Reported measurements

Cr0.197Ni0.803 (polycrystal, for Ni, 1223 to 1523 K) | experimental | activation energy of diffusion 220 kJ/mol